Experimental results

| composition | refractive index, experimental |
|---|---|
| Cu2(UO2)3(OH)10(H2O)5 (at 589 nm, roubaultite, least principal value) | 1.7 |
| CdGeP2 (at 10000 nm, in the basal plane) | 3.2 |
| BeO (at 1e+06 nm, millimetre-wave) | 2.6 |
| H2O (at 656 nm, ice, in the basal plane) | 1.3 |
| MnFe2(PO4)2(OH)2(H2O)8 (P21/c, at 589 nm, pseudolaueite, least principal value) | 1.6 |
| LiCl(H2O) (P42/nmc, at 589 nm, tetragonal) | 1.6 |
| Ge (in transparent region) | 4.1 |
| CdTe (at 10600 nm) | 2.6 |
| TlF (at 589 nm) | 2.1 |
| As2S3 (amorphous, at 10000 nm, 298 K) | 2.4 |
| Pu2O3 (at 671 nm) | 2.4 |
| ZnS (at 600 nm, α, along c, 298 K) | 2.4 |
| NaF (at 2000 nm, 291 K) | 1.3 |
| NH4In(SO4)2(H2O)12 (at 589 nm, alum, 290 to 294 K) | 1.5 |
| KMgCl3(H2O)6 (Pnna, at 589 nm, carnallite, greatest principal value) | 1.5 |
| KMg3AlSi3O10F2 (at 589 nm, phlogopite, synthetic F end member, least principal value) | 1.5 |
| CuInS2 (I-42d, chalcopyrite) | 2.6 |
| ZnS (wurtzite, 298 K) | 2.4 |
| HgO (at 589 nm, higher of two listed values) | 2.6 |
| SrF2 (at 1400 nm) | 1.4 |
| (UO2)2(SO4)2(H2O)5 (P21/c, at 589 nm, shumwayite, least principal value) | 1.6 |
| Mn3Al2(SiO4)3 (Ia-3d, at 589 nm, spessartite garnet) | 1.8 |
| Be4Si2O7(OH)2 (at 589 nm, bertrandite, middle principal value) | 1.6 |
| (NH4)0.895K0.105NaSO4(H2O)2 (at 589 nm, lecontite, natural mineral, NH4/K about 8.5, greatest principal value) | 1.5 |